Al2O3 (in the basal plane, 1300 K) | measured | linear thermal expansion coefficient 10 10⁻⁶/K
In (300 K) | measured | linear thermal expansion coefficient 32 10⁻⁶/K
SiC (ceramic, ceramic of density 2.9 g/cm3) | measured | linear thermal expansion coefficient 4.9 10⁻⁶/K
CaLa2S4 (cubic) | measured | linear thermal expansion coefficient 15 10⁻⁶/K
Al (fcc, commercial-purity aluminium (1xxx series), 293 to 373 K) | measured | linear thermal expansion coefficient 24 10⁻⁶/K
RbNaCaTh(Si8O20) (tetragonal, along c, 298 K) | measured | linear thermal expansion coefficient 9.8 10⁻⁶/K
LaMnO3 | measured | linear thermal expansion coefficient 11 10⁻⁶/K
Li (recommended value, 400 K) | measured | linear thermal expansion coefficient 53 10⁻⁶/K
Ni (film, electrodeposited, Watts bath, 293 to 473 K) | measured | linear thermal expansion coefficient 15 10⁻⁶/K
Au0.525Cd0.475 (β1 (cubic), 343 to 378 K) | measured | linear thermal expansion coefficient 33 10⁻⁶/K
SiO2 (amorphous, fused quartz, 273 to 1273 K) | measured | linear thermal expansion coefficient 0.54 10⁻⁶/K
LiB3O5 (maximum principal value, strongly anisotropic) | measured | linear thermal expansion coefficient 101 10⁻⁶/K